Reported measurements

Task: give the experimental result for KMgCl(SO4)(H2O)3 (C2/m, at 589 nm, kainite, middle principal value).
Answer: refractive index 1.506

Q: What refractive index has been measured for Gd2(MoO4)3 (at 633 nm, orthorhombic, class mm2, in the basal plane, 300 K)?
A: 1.848.

Task: give the experimental result for CuSO4(H2O)5 (at 431 nm, least principal value).
Answer: refractive index 1.5287

Task: give the experimental result for Cu (at 500 nm).
Answer: refractive index 1.21

Task: give the experimental result for Sb2O3 (at 589 nm, 3-coordinated Sb).
Answer: refractive index 2.087

Task: give the experimental result for SrSe (extrapolated to infinite wavelength).
Answer: refractive index 2.092

Task: give the experimental result for LiInS2 (at 10600 nm, middle principal value).
Answer: refractive index 2.0577

Task: give the experimental result for Si (at 1550 nm, undoped).
Answer: refractive index 3.5

Task: give the experimental result for KTaO3 (at 632.8 nm).
Answer: refractive index 2.2

Q: What refractive index has been measured for Ca2Mn2B4O7(OH)6 (at 589 nm, roweite)?
A: 1.658.

Q: What refractive index has been measured for ZnS (at 1060 nm, cubic, 298 K)?
A: 2.3.

Q: What refractive index has been measured for NaAl3(PO4)2(OH)4(H2O)2 (P41212, at 589 nm, wardite, in the basal plane)?
A: 1.59.